GaAs (F-43m, zincblende, direct) | measured | band gap 1.52 eV
In2Te3 (α, 0 K) | measured | band gap 1.2 eV
PbS (90 K) | measured | band gap 0.33 eV
NaCl | measured | band gap 8.8 eV
AlP (F-43m, zincblende, conduction band minimum at X, 300 K) | measured | band gap 2.41 eV
PbTe (direct, 0 K) | measured | band gap 0.2 eV
Si (indirect, 0 K) | measured | band gap 1.17 eV
Al2O3 (film) | measured | band gap 7.0 eV
GaAs (Cr-doped) | measured | band gap 1.43 eV
Hg0.8Cd0.2Te (rounded value, 77 K) | measured | band gap 0.1 eV
InP (ion-implanted) | measured | band gap 1.34 eV
Cu3AsSe4 (from electrical measurements, electrical measurements) | measured | band gap 0.76 eV